CuSO4(H2O)3 (298 K) by measurement -> standard entropy 222 J/(mol K)
Ga2O3 (298 K) by measurement -> standard entropy 85 J/(mol K)
BeAl2O4 (298.15 K) by measurement -> standard entropy 66 J/(mol K)
TiB2 (298 K) by measurement -> standard entropy 28 J/(mol K)
MgO (coarse-crystalline, 298 K) by measurement -> standard entropy 27 J/(mol K)
CaMg3(CO3)4 (huntite, 298.15 K) by measurement -> standard entropy 300 J/(mol K)
CdSe (α, second-law evaluation of vapour pressures, 298.15 K) by measurement -> standard entropy 84 J/(mol K)
CuFe2O4 (298 K) by measurement -> standard entropy 146 J/(mol K)
KI (298.15 K) by measurement -> standard entropy 104 J/(mol K)
Al2O3 (R-3c, corundum, 298.15 K) by measurement -> standard entropy 51 J/(mol K)
MgF2 (298 K) by measurement -> standard entropy 57 J/(mol K)
Fe2O3 (haematite, 298 K) by measurement -> standard entropy 87 J/(mol K)